[measured] SiO2 (amorphous, film, with Mg): Schottky barrier for electrons = 2.5 eV
[measured] BaHf0.5Ti0.5O3 (film, conduction band offset to metal electrode, with TiN): Schottky barrier for electrons = 0.7 eV
[measured] SiO2 (amorphous, film, from C-V shift relative to Al contact, no post-metallization anneal, with Cr): Schottky barrier for electrons = 3.45 eV
[measured] SiC (P63mc, 4H, effective barrier, inhomogeneous contact, annealed at 700 C, with Ni, 98 to 473 K): Schottky barrier for electrons = 1.5 eV
[measured] In0.1Ga0.9N (film, 6e+17 carriers per cm³, n-type, Ir/Au bilayer contact, annealed at 500 C, with Ir): Schottky barrier for electrons = 0.71 eV
[measured] GaAs (n-type, amorphous alloy contact, as-sputtered, with Nb47Ni53): Schottky barrier for electrons = 0.72 eV
[measured] Si (n-type, highest reported value, with CrSi2): Schottky barrier for electrons = 0.57 eV
[measured] GaAs (n-type, with Cs): Schottky barrier for electrons = 0.7 eV